Measured properties

Sm0.6Zr0.4Fe10Si2 (I4/mmm, ThMn12 type, nominal composition) by measurement -> Curie temperature 302 °C